Experiments find that KBi6.33S10 (cosalite type) has a melting point of 710 °C.

Experiment gives WSi2 a melting point of 2164 °C.